Reported measurements

Researchers measured K2NbOF5 (P4/nmm, tetragonal, for Nb-O) and found that its bond length is 1.68 Å.
Researchers measured La0.8Sr0.2FeO3 (orthorhombic perovskite, Fe-O1 bond, for Fe-O) and found that its bond length is 1.9647 Å.
Researchers measured Mn3SnC (cubic, longer bonds, 0.33 of distribution, for Mn-Mn, 298 K) and found that its bond length is 2.874 Å.
When CdS (four-coordinate structure, for Cd-S) is measured, the bond length is 2.52 Å.
When Lu2Cl2C (R-3m, 3R, for Lu-Cl) is measured, the bond length is 2.702 Å.
When Y (P63/mmc, A3 (hcp), for Y-Y, 298 K) is measured, the bond length is 3.557 Å.
Researchers measured (As2O2)(SO4) (oxygen shared with sulfate, for As-O) and found that its bond length is 1.89 Å.
Researchers measured Ca2SiO4 (Pnma, olivine, mean over both octahedral metal sites, for Ca-O, 297 K) and found that its bond length is 2.369 Å.
When AsI3 (for As-I) is measured, the bond length is 2.591 Å.
When EuBa2Cu3O7 (Pmmm, orthorhombic, rare earth to O(3) bond, for Eu-O) is measured, the bond length is 2.432 Å.
Researchers measured Al2O3 (for Al-O) and found that its bond length is 1.9 Å.
When BaNiY2O5 (Immm, for Ba-O) is measured, the bond length is 2.88 Å.
When ZrF4 (C2/c, monoclinic, average, for Zr-F) is measured, the bond length is 2.1 Å.
When Fe2TiO4 (Fd-3m, spinel, for Fe-O) is measured, the bond length is 2 Å.
When GaMo4S8 (F-43m, within Mo4 cluster, for Mo-Mo) is measured, the bond length is 2.82 Å.
Researchers measured CsH3(SeO4)2 (mean, Se-OH bond, O is hydrogen donor, for Se-O) and found that its bond length is 1.695 Å.
Researchers measured (NH4)3Ta2NI10 (I4/mmm, for Ta-N) and found that its bond length is 1.85 Å.
Researchers measured TiO (Fm-3m, rocksalt, for Ti-O) and found that its bond length is 2.09 Å.
When Na4Sn2Ge4O12(OH)4 (P-1, shortest at Na(1) site, for Na-O) is measured, the bond length is 2.297 Å.
Researchers measured Ba3CaCuSi6O17 (shortest of several, for Ca-O) and found that its bond length is 2.36 Å.
When Er2Si2O7 (P21/c, shortest of the Er-O distances, for Er-O) is measured, the bond length is 2.229 Å.
When XeO3 (solid, short bonds, for Xe-O) is measured, the bond length is 1.76 Å.
Researchers measured UGa3 (Pm-3m, Cu3Au type, for U-Ga) and found that its bond length is 3.01 Å.
When YMnO3 (hexagonal, equatorial Mn-O4, for Mn-O, 298 K) is measured, the bond length is 2.0542 Å.
Researchers measured YMn2Ge2 (I4/mmm, powder, ThCr2Si2 type, for Ge-Ge, 293 K) and found that its bond length is 2.47 Å.
When La0.9Pb0.1Fe0.5Ti0.5O3 (powder, orthorhombic perovskite, mean over mixed Fe/Ti site, for Fe-O) is measured, the bond length is 2.007 Å.
When MnO2 (rutile type, the four equal bonds of the octahedron, for Mn-O) is measured, the bond length is 1.882 Å.
Researchers measured Hg2I2 (tetragonal, for Hg-Hg) and found that its bond length is 2.69 Å.
Researchers measured Nd5Fe18B18 (Pccn, for B-B) and found that its bond length is 1.744 Å.
When CuScSi (P-62m, powder, Fe2P type, for Cu-Si) is measured, the bond length is 2.49 Å.
Researchers measured Ru(NO)(OH)(NH3)4Cl2 (within nitrosyl ligand, for N-O) and found that its bond length is 1.14 Å.
When PCl5 (CsCl type, PCl4+ PCl6-, in PCl6- anion, axial, for P-Cl) is measured, the bond length is 2.08 Å.